Measured properties

- Cu2Cl(OH)3 (atacamite): unit cell (experimental) a = 6.01 Å, b = 9.13 Å, c = 6.84 Å
- Al2MgC2 (P-3m1): unit cell (experimental) c = 5.82 Å
- Er1.2Pr0.8Co13Fe4: unit cell (experimental) a = 8.37 Å, c = 8.21 Å
- HfO2 (monoclinic): unit cell (experimental) a = 5.12 Å, b = 5.17 Å, c = 5.29 Å
- CeTiO2N (orthorhombic perovskite): unit cell (experimental) a = 5.56 Å, b = 7.84 Å, c = 5.58 Å
- Sb2Ti (I4/mcm, CuAl2 type): unit cell (experimental) a = 6.66 Å, c = 5.81 Å
- CuGaS2 (F-43m, film, sphalerite, cubic sphalerite subcell, spray pyrolysis): unit cell (experimental) a = 5.33 Å
- BaCuSi4O10 (powder, Han blue, tetragonal, particles in ancient glass bead): unit cell (experimental) a = 7.44 Å, c = 16.13 Å